Reported measurements

## (NH4)2PbFe(NO2)6 (J2_1 or related type, cubic)
Experimental results
unit cell: a = 10.39 Å

## H2SeO3
Experimental results
unit cell: a = 9.15 Å, b = 6 Å, c = 5.05 Å

## K3MnO4 (P213, powder, γ)
Experimental results
unit cell: a = 8.251 Å

## Fe0.519Pt0.481 (P4/mmm, film, L1_0, epitaxial (001) film on MgO, order parameter 0.89)
Experimental results
unit cell: a = 3.857 Å, c = 3.706 Å

## PuC2 (cubic, 1983 K)
Experimental results
unit cell: a = 5.7 Å

## K3Mn(CN)6 (K3Fe(CN)6 type)
Experimental results
unit cell: a = 13.59 Å

## Zr7Ni10 (orthorhombic)
Experimental results
unit cell: c = 9.211 Å

## EuMn2O5 (298 K)
Experimental results
unit cell: a = 7.37 Å, b = 8.56 Å, c = 5.7 Å

## TaFeTe4 (α, after heating to 450 °C, coexisting with β phase)
Experimental results
unit cell: c = 13.995 Å

## (ZnS)0.973(CuAlS2)0.027 (F-43m, zincblende)
Experimental results
unit cell: a = 5.407 Å

## K2TiF6 (trigonal)
Experimental results
unit cell: a = 5.71 Å, c = 4.65 Å

## Ni12P5 (I4/m, LT, Ni12P5 type, annealed at 1050 C, with Ni2P)
Experimental results
unit cell: a = 8.646 Å

## Y3Al5O12 (Ia-3d, garnet, Nd-doped, about 1 at.%)
Experimental results
unit cell: a = 12.002 Å

## RuAsS (arsenopyrite type, 298 K)
Experimental results
unit cell: c = 6.02 Å

## DyAl3 (HoAl3 type)
Experimental results
unit cell: a = 6.08 Å, c = 35.94 Å

## Mo2C (P63/mmc)
Experimental results
unit cell: a = 3.012 Å, c = 4.735 Å